composition & method & Debye temperature [K] \\
\hline
Ag (limit at 0 K, calorimetric) & experiment & 227 \\
Mg1.8Fe0.2SiO4 (olivine, elastic, 1000 K) & experiment & 688 \\
Al (Debye-function fit to heat capacity data, calorimetric) & experiment & 398 \\
K (room temperature fit, calorimetric, 298 K) & experiment & 100 \\
Y (fitted from about one third of Debye temperature up to it, resistivity) & experiment & 215 \\
Ge (diamond-type, calorimetric) & experiment & 360 \\
C (diamond, from T^3 law at one temperature, calorimetric, 205 K) & experiment & 1860 \\
C (Fd-3m, diamond, approximate, temperature dependent) & experiment & 2000 \\
Tl (from about half the Debye temperature up to it, calorimetric) & experiment & 100 \\
Mn (γ, calorimetric) & experiment & 370 \\
Hg (α, rhombohedral) & experiment & 72 \\
CaO & experiment & 680 \\
PbSe (rock salt, 300 K) & experiment & 160 \\
CdSe (P63mc, wurtzite, 80 K) & experiment & 230 \\
KGa(SO4)2(H2O)12 (counted per ion, not per atom, elastic) & experiment & 139 \\
W (fitted where Cm = half of 3R, calorimetric) & experiment & 310 \\
YBa2Cu3O7 (nominal O7-δ, calorimetric) & experiment & 460 \\
Ca (Fm-3m, fcc, calorimetric, 0 K) & experiment & 234 \\
Cr (from heat capacity near half the Debye temperature, calorimetric) & experiment & 430 \\
NiMnSb (bulk value) & experiment & 312 \\
PrFe4As12 (Im-3, filled skutterudite, calorimetric) & experiment & 356 \\
Pu (calorimetric) & experiment & 160 \\
TlCl (cubic) & experiment & 126 \\
Nb0.203Mo0.282Ru0.336Rh0.076Pd0.103 (hcp) & experiment & 324 \\
InP (calorimetric) & experiment & 322 \\
FeCl3 (effective value, from Fe-57 recoil-free fraction) & experiment & 225 \\
Mo (bcc) & experiment & 450 \\
Ge (limit T to 0 K, elastic) & experiment & 374 \\
Ag (limit at 0 K, elastic) & experiment & 226 \\
BN (P63mc, wurtzite, 300 K) & experiment & 1400 \\
Dy (α′, calorimetric, 0 K) & experiment & 192 \\
K0.61CoO2 (calorimetric) & experiment & 401 \\